Measured properties

compound, source, microindentation hardness [GPa]
"NbSi2 (load 0.5 N, 293 K)", experimental, 11
InP (300 K), experimental, 4.3
"Ni2Si (load 0.2 N, 293 K)", experimental, 4.4
Cr2O3 (load 1.96 N), experimental, 27